Laboratory data

In the laboratory, Ba4(Pr0.4Sm0.6)9.3333Ti17.25Ga1O54 (ceramic, tungsten bronze, microwave frequency) shows a static permittivity of 78.5.

In the laboratory, RbH2AsO4 (constant stress (unclamped), in the basal plane) shows a static permittivity of 41.

According to lab measurements, SrLaGaO4 (tetragonal, approximate) has a static permittivity of 22.

According to lab measurements, Pb0.9Bi0.1ZrO3 (ceramic, orthorhombic perovskite, approximate) has a static permittivity of 430.

In the laboratory, Ca0.5Nd0.3333TiO3 (ceramic, at 3.2 GHz) shows a static permittivity of 100.

In the laboratory, PbTiO3 (for longitudinal-wave transducer element) shows a static permittivity of 126.

In the laboratory, Ba0.6Sr0.4TiO3 (film, 240 nm MOSD film on PtSi, at 1 MHz, 293 K) shows a static permittivity of 176.

According to lab measurements, Y2O3 (cubic) has a static permittivity of 16.

According to lab measurements, PbNb2O6 (ceramic, poled, along poling axis, constant stress (free)) has a static permittivity of 225.

According to lab measurements, NaNbO3 (orthorhombic, small-signal, approximate, along c, 298 K) has a static permittivity of 670.

According to lab measurements, HIO3 (eps22, at 1 kHz, along b, 298 K) has a static permittivity of 12.4.

In the laboratory, Ca3Mg0.7Nb1.4Ti0.9O9 (ceramic, at 3.8 GHz) shows a static permittivity of 40.